Experiment gives Eu3B2N4 (cubic) a unit cell of a = 7.624 Å.
Experiment gives LiMn2O4 (spinel) a unit cell of a = 8.245 Å.
Experiments find that PuPt3 (Pm-3m, AuCu3 type) has a unit cell of a = 4.103 Å.
Experiment gives BaB6 (Pm-3m, CaB6 type) a unit cell of a = 4.28 Å.
Experiments find that ZrPd2 (I4/mmm, MoSi2 type) has a unit cell of a = 3.41 Å.
Experiment gives TlBa2Ca3Cu4O11 (Tl1234, nominal composition) a unit cell of a = 3.85 Å, c = 19.1 Å.
Experiment gives ZnTeMoO6 a unit cell of a = 5.255 Å, b = 5.044 Å, c = 8.909 Å.
Experiment gives CaS (host lattice for dilute Eu2+ doping) a unit cell of a = 5.69 Å.